Laboratory data

By experiment, one obtains for MgH2 (TiO2 type) a density of 1.42 g/cm³.
By experiment, one obtains for HBO2 (I, cubic) a density of 2.486 g/cm³.
Measurements on Ba(B(OH)4)2(H2O) (P21/c, X-ray density) yield a density of 2.76 g/cm³.
Measurements on Se (P3221, trigonal, polymeric chain, crystal density from unit cell) yield a density of 4.839 g/cm³.
By experiment, one obtains for GeO2 (hexagonal) a density of 4.28 g/cm³.
By experiment, one obtains for Na2CO3(H2O)7 (given as specific gravity) a density of 1.51 g/cm³.
By experiment, one obtains for FeCO3 (R-3c, siderite, given as specific gravity) a density of 3.9 g/cm³.
Measurements on Sn (Fd-3m, α (diamond structure), from lattice constant) yield a density of 5.77 g/cm³.
By experiment, one obtains for Na0.4Sr0.3Zr2(PO4)3 (R-3, ceramic, X-ray density) a density of 3.27 g/cm³.
Measurements on Se (γ-Se8) yield a density of 4.33 g/cm³.
Measurements on SrS2O3(H2O)5 (290 K) yield a density of 2.17 g/cm³.
Measurements on Mg3Si2O5(OH)4 (lizardite, monoclinic) yield a density of 2.55 g/cm³.
By experiment, one obtains for YB12 (Fm-3m, UB12 type) a density of 3.444 g/cm³.
By experiment, one obtains for Cu3Se2 (P4/mmm, umangite (tetragonal), 298 K) a density of 6.604 g/cm³.
By experiment, one obtains for Mg(NH4)2(PO3OH)2(H2O)4 (Pbca, schertelite, measured specific gravity) a density of 1.82 g/cm³.
Measurements on NaAlSi2O6 (C2/c, jadeite, calculated from X-ray cell) yield a density of 3.345 g/cm³.
By experiment, one obtains for KBr a density of 2.756 g/cm³.
By experiment, one obtains for Pb5SeO7 (orthorhombic, directly measured) a density of 8.03 g/cm³.
Measurements on ZrB (Fm-3m, NaCl type) yield a density of 6.5 g/cm³.
By experiment, one obtains for CsBr (77 K) a density of 4.6124 g/cm³.
Measurements on Na2BP2O7(OH) (orthorhombic, calculated from X-ray cell) yield a density of 2.64 g/cm³.
By experiment, one obtains for LiF a density of 2.59 g/cm³.
Measurements on Ru yield a density of 12.53 g/cm³.
Measurements on TiB2 (hexagonal, theoretical (X-ray) density) yield a density of 4.52 g/cm³.